Experimental results

By experiment, one obtains for MgO a density of 3.6 g/cm³. By experiment, one obtains for LuB12 a density of 4.9 g/cm³. By experiment, one obtains for SrCl2(H2O)6 (specific gravity) a density of 2 g/cm³. Measurements on ZnAl2Se4 (I-4, direct experimental density, not x-ray) yield a density of 4.4 g/cm³.